Reported measurements

Ag2HgSnS4 (wurtzite-stannite) | measured | unit cell c = 6.718 Å
Ag (Fm-3m, fcc) | measured | unit cell a = 4.09 Å
BaAl2O4 (P63, hexagonal P6_3, 298 K) | measured | unit cell a = 10.449 Å, c = 8.793 Å
ErBa2Cu4O8 (124) | measured | unit cell a = 3.837 Å, b = 3.869 Å, c = 27.23 Å
MgAl2(PO4)2(OH)2 (lazulite) | measured | unit cell c = 7.231 Å
DyCeS3 (CeTmS3 type, monoclinic, angle is gamma) | measured | unit cell a = 11.14 Å, b = 21.46 Å, c = 3.99 Å
BeB12 (δ) | measured | unit cell a = 5.46 Å, c = 12.42 Å
AuTbCu4 (F-43m, AuBe5 type) | measured | unit cell a = 7.175 Å